By experiment, one obtains for HgTe (Γ6-Γ8 separation, 77 K) a gap (negative if inverted) of -261 meV.

By experiment, one obtains for Mn0.05Hg0.95Te (band overlap of semimetal, from two-carrier Kane-band analysis, 77 K) a gap (negative if inverted) of -134 meV.

Measurements on Mn0.012Hg0.988Te (band overlap of semimetal, from two-carrier Kane-band analysis, 77 K) yield a gap (negative if inverted) of -235 meV.